Measurements on W (2273 K) yield a resistivity of 66 μΩ cm.
Measurements on Rh (273 K) yield a resistivity of 4.4 μΩ cm.
By experiment, one obtains for Ta2N (bulk material, 300 K) a resistivity of 175 μΩ cm.
Measurements on Cu0.708Zn0.292 (annealed brass, 70.2 wt% Cu, 273 K) yield a resistivity of 7 μΩ cm.
Measurements on VB2 (1300 K) yield a resistivity of 71 μΩ cm.
Measurements on Pt (printed as electrical conductivity, 293 K) yield a resistivity of 9.8 μΩ cm.
By experiment, one obtains for Be (298 K) a resistivity of 4.3 μΩ cm.
Measurements on Pb (given as conductivity, 273 K) yield a resistivity of 19 μΩ cm.
By experiment, one obtains for Ni (conductivity, commercial purity, 300 K) a resistivity of 9.7 μΩ cm.
By experiment, one obtains for Ca (α, 293 K) a resistivity of 3.4 μΩ cm.
By experiment, one obtains for TiC (298 K) a resistivity of 51 μΩ cm.
By experiment, one obtains for Pb2Ru2O6.5 (pyrochlore, 300 K) a resistivity of 215 μΩ cm.
By experiment, one obtains for Li (273.2 K) a resistivity of 8.5 μΩ cm.
By experiment, one obtains for La80Ga20 (amorphous) a resistivity of 170 μΩ cm.
Measurements on Pu (β, 423 to 473 K) yield a resistivity of 108 μΩ cm.
By experiment, one obtains for YBa2Cu3O7 (as-grown flux-grown crystals, in the basal plane, 290 K) a resistivity of 150 μΩ cm.
Measurements on Ni0.499Co0.288Fe0.209Mn0.004 (composition converted from weight percent) yield a resistivity of 15 μΩ cm.
By experiment, one obtains for C (graphite, electrical conductivity, in the basal plane) a resistivity of 50 μΩ cm.
Measurements on Tb (293 K) yield a resistivity of 114 μΩ cm.
Measurements on Cu (annealed, high-conductivity grade, 293 K) yield a resistivity of 1.7 μΩ cm.
By experiment, one obtains for VC0.83 (porous sample, corrected for porosity, 77 K) a resistivity of 15 μΩ cm.
Measurements on Mg (printed as electrical conductivity, 293 K) yield a resistivity of 4.3 μΩ cm.
By experiment, one obtains for Be (hexagonal, along c, 298 K) a resistivity of 4.3 μΩ cm.
By experiment, one obtains for Au (pure bulk, 300 K) a resistivity of 2.3 μΩ cm.
Measurements on Pr (hexagonal close packed, 298 K) yield a resistivity of 68 μΩ cm.
By experiment, one obtains for Na (298 K) a resistivity of 4.7 μΩ cm.
By experiment, one obtains for Al0.932Zn0.068 (polycrystal, quenched solid solution, 77 K) a resistivity of 1.9 μΩ cm.
By experiment, one obtains for Er (polycrystal, 573.2 K) a resistivity of 135 μΩ cm.
By experiment, one obtains for Fe0.879Si0.121 a resistivity of 82 μΩ cm.
By experiment, one obtains for Sc (298 K) a resistivity of 51 μΩ cm.
By experiment, one obtains for Hg (solid, 223 K) a resistivity of 21 μΩ cm.
By experiment, one obtains for Hf (P63/mmc, hcp) a resistivity of 36 μΩ cm.